According to lab measurements, In2Te3 has a band gap of 1.2 eV.